Reported measurements

Researchers measured Bi2Sr2CuO6 (Cccm, maximum value) and found that its superconducting temperature is 10 K.
When Tl2Ba2CuO6 (optimal doping) is measured, the superconducting temperature is 88 K.
Researchers measured DyNi2B2C (best crystal, RRR = 70) and found that its superconducting temperature is 6.8 K.
When Bi2Sr2CaCu2O8 (nominal value) is measured, the superconducting temperature is 80 K.
When In0.99Pb0.01 (mean free path 292 nm) is measured, the superconducting temperature is 3.41 K.
Researchers measured TaB and found that its superconducting temperature is 4 K.
Researchers measured Mo0.62Os0.38 and found that its superconducting temperature is 5.65 K.
When Ce0.01La0.99 is measured, the superconducting temperature is 3.6 K.
When Ti0.5Nb0.3Ta0.2 (approximate) is measured, the superconducting temperature is 9.1 K.
When Ba0.6K0.4BiO3 (cubic, approximate composition, highest Tc in the series) is measured, the superconducting temperature is 30 K.
When YBa2Cu3O7 (film, c-axis film on 15 nm CeO2 buffered YSZ) is measured, the superconducting temperature is 90.5 K.
Researchers measured Nb3Rh (Pm-3n, A15, highest reported, composition may deviate from 3:1) and found that its superconducting temperature is 2.6 K.
Researchers measured Bi1.4Pb0.6Sr2CaCu2O8 (onset; oxygen content 8+y) and found that its superconducting temperature is 83 K.
When Nb3Al (Pm-3n, A15, onset of broad transition, filaments in reacted powder-metallurgy wire, probably off-stoichiometric) is measured, the superconducting temperature is 16 K.
When Eu(Rh0.85Ru0.15)4B4 (I41/acd, LuRu4B4 type) is measured, the superconducting temperature is 1.5 K.
Researchers measured HoMo6S8 (Chevrel phase, upper transition of reentrant superconductor; normal again below 0.65 K) and found that its superconducting temperature is 1.6 K.
When YBa2Cu3O7 (film, onset, PLD film grown at 861 C) is measured, the superconducting temperature is 91.5 K.
When Hg0.85Re0.15Ba2Ca2Cu3O8 (polycrystal, Hg-1223, onset, as prepared, nominal Re content) is measured, the superconducting temperature is 134.7 K.
Researchers measured Ti0.5Mo0.5 (bcc) and found that its superconducting temperature is 1.6 K.
When CuS is measured, the superconducting temperature is 1.6 K.
When PbMo6S8 is measured, the superconducting temperature is 14 K.
Researchers measured LaRu4As12 (filled skutterudite) and found that its superconducting temperature is 10.3 K.
Researchers measured Nb2Pd0.8Ru0.2S5 (C2/m, monoclinic, midpoint, 50% of normal-state resistivity, nominal composition) and found that its superconducting temperature is 6.86 K.
Researchers measured Sr0.9La0.1CuO2 (infinite-layer) and found that its superconducting temperature is 43 K.